[experimental] Ge (highest-quality undoped, 300 K): hole mobility = 1900 cm²/(V s)
[experimental] GaAs (maximum reported, 298 K): hole mobility = 400 cm²/(V s)
[experimental] CoO (Fm-3m, rock-salt, Li-doped, free holes, approximate, drift, 298 K): hole mobility = 0.7 cm²/(V s)
[experimental] BiI3: hole mobility = 20 cm²/(V s)
[experimental] GaSb (pure material, 300 K): hole mobility = 850 cm²/(V s)
[experimental] Ge (pure, lattice-scattering limited, 300 K): hole mobility = 1900 cm²/(V s)
[experimental] Sb2Te3 (R-3m, film, 2.5e+19 carriers per cm³, p-type, 28 nm thick epitaxial film, in the basal plane, Hall, 298 K): hole mobility = 107 cm²/(V s)
[experimental] Si (doping below 1e15 per cm3, 298 K): hole mobility = 400 cm²/(V s)
[experimental] CoP3 (Im-3, 3.3e+19 carriers per cm³, skutterudite, p-type, 298 K): hole mobility = 748 cm²/(V s)
[experimental] CeFe4P12 (polycrystal, 1.4e+19 carriers per cm³, filled skutterudite, approximate, hot-pressed, p-type): hole mobility = 25 cm²/(V s)
[experimental] PtSb2 (77 K): hole mobility = 7300 cm²/(V s)
[experimental] GaAs (F-43m, zincblende, acceptor density about 1e15 cm-3, 77 K): hole mobility = 9000 cm²/(V s)
[experimental] CdTe (film, p-type, close-spaced epitaxial film on CdTe, 390 ohm cm): hole mobility = 80 cm²/(V s)
[experimental] Mg2Si0.3Sn0.7 (3e+20 carriers per cm³, p-type, Ga-doped, nominal Mg excess (Mg2.1)): hole mobility = 20 cm²/(V s)
[experimental] ZnS (673 K): hole mobility = 5 cm²/(V s)
[experimental] SiC (P63mc, film, 6H, low-doped p-type epilayer, 298 K): hole mobility = 100 cm²/(V s)